(Na2SiO3)0.52(Li2SiO3)0.48 (solid solution at melting minimum) was studied experimentally, and its melting point equals 786 °C.

La2In (incongruent, peritectic) was studied experimentally, and its melting point equals 955 °C.

As measured, Gd3Sc2Al3O12 (garnet, Cr-doped) is found to have a melting point of 1815 °C.

Al2O3 (α) was studied experimentally, and its melting point equals 2040 °C.